Laboratory data

As measured, NaCl (298 K) is found to have a bulk modulus of 26.4 GPa. NaF (adiabatic, 300 K) was studied experimentally, and its bulk modulus equals 48.2 GPa.